Measured properties

Task: give the experimental result for PbZr0.7Ti0.3O3 (film, at 1 kHz, oriented film, along [001]).
Answer: static permittivity 600